{"formula": "KB5O8(H2O)4 (orthorhombic, clamped, along c)", "source": "experimental", "static permittivity": 4.5}
{"formula": "SiO2 (amorphous, film, low-temperature CVD oxide, 180 nm thick)", "source": "experimental", "static permittivity": 3.9}
{"formula": "NaNO2 (clamped, at 3.3 GHz, along c)", "source": "experimental", "static permittivity": 4.18}
{"formula": "Al2O3 (ceramic, 99.5% alumina substrate, microwave)", "source": "experimental", "static permittivity": 10}
{"formula": "SnTe3O8 (ceramic, microwave frequency)", "source": "experimental", "static permittivity": 37.3}
{"formula": "CaZr0.987Ti0.013O3 (ceramic, at 5 GHz, 293 K)", "source": "experimental", "static permittivity": 30.3}
{"formula": "Al2O3 (sapphire, along c)", "source": "experimental", "static permittivity": 11.54}
{"formula": "Ca0.268Sm0.433Li0.165TiO3 (ceramic, at microwave frequency)", "source": "experimental", "static permittivity": 96}
{"formula": "KH2PO4 (tetragonal (-42m), low frequency, in the basal plane)", "source": "experimental", "static permittivity": 42}
{"formula": "CaSO4(H2O)2 (gypsum, maximum principal value, along about 12° from z (A-cell))", "source": "experimental", "static permittivity": 11.65}
{"formula": "Pb(Zn0.3333Nb0.6667)0.92Ti0.08O3 (perovskite, along [111])", "source": "experimental", "static permittivity": 2150}
{"formula": "Na0.65Ca0.35Al1.35Si2.65O8 (plagioclase, radio frequency, natural sample)", "source": "experimental", "static permittivity": 6.2}
{"formula": "SiO2 (quartz, along a)", "source": "experimental", "static permittivity": 4.58}
{"formula": "Sm2Ba(Cu0.99Co0.01)O5 (ceramic, microwave frequency)", "source": "experimental", "static permittivity": 14.2}
{"formula": "Ba4Sm9.333(Ti0.7Sn0.3)18O54 (ceramic, at microwave frequency)", "source": "experimental", "static permittivity": 57}
{"formula": "Pb0.4Ca0.6(MgNb2)0.3Sn0.1O3 (ceramic, at microwave frequency)", "source": "experimental", "static permittivity": 52}
{"formula": "Al2O3 (sapphire, along c)", "source": "experimental", "static permittivity": 11.6}
{"formula": "Si3N4 (amorphous, film, RF sputtered)", "source": "experimental", "static permittivity": 6.8}
{"formula": "SmBa2SbO6 (Fm-3m, at 1 MHz)", "source": "experimental", "static permittivity": 12}
{"formula": "CaCO3 (R-3c, calcite, at high radio frequency, in the basal plane)", "source": "experimental", "static permittivity": 8.58}
{"formula": "Pb(Zr0.52Ti0.48)O3 (film, (100) textured gradient-free film on Si)", "source": "experimental", "static permittivity": 1620}
{"formula": "GaN (P63mc, 2H, 300 K)", "source": "experimental", "static permittivity": 9.9}
{"formula": "NaCl (low frequency, 298 K)", "source": "experimental", "static permittivity": 5.9}
{"formula": "Cr2O3 (R-3c, corundum, at about 1 MHz and above, along a, 303 K)", "source": "experimental", "static permittivity": 13}
{"formula": "CaLi0.3Nb0.6Zr0.1O3 (ceramic, microwave frequency, oxygen-deficient (O3-delta))", "source": "experimental", "static permittivity": 30}
{"formula": "HBO2 (ceramic, HBO2-II, microwave frequency, 94.7% dense, cold sintered at 120 °C)", "source": "experimental", "static permittivity": 4.21}
{"formula": "BaTi0.85Sn0.15O3 (ceramic)", "source": "experimental", "static permittivity": 1586}
{"formula": "Pb(Zr0.53Ti0.47)O3 (film, clamped, eps33, polycrystalline film on Si)", "source": "experimental", "static permittivity": 200}
{"formula": "PbTiO3 (298 K)", "source": "experimental", "static permittivity": 350}
{"formula": "LaAlO3 (rhombohedral, microwave frequencies)", "source": "experimental", "static permittivity": 24}
{"formula": "NaCl (ceramic, microwave frequency, cold sintered)", "source": "experimental", "static permittivity": 5.2}
{"formula": "CdS (hexagonal, constant stress, along c, 298 K)", "source": "experimental", "static permittivity": 10.33}